Measured properties

Cu3VS4 (P-43m, cubic, F2 LO mode, 300 K) by measurement -> highest zone-centre phonon 449.5 cm⁻¹
SiO2 (P3221, α-quartz, A2 LO) by measurement -> highest zone-centre phonon 1239 cm⁻¹
Na0.12K0.88TaO3 (Pm-3m, cubic perovskite, 295 K) by measurement -> highest zone-centre phonon 819 cm⁻¹
YNbO4 (M fergusonite (monoclinic), Raman-active modes only) by measurement -> highest zone-centre phonon 832 cm⁻¹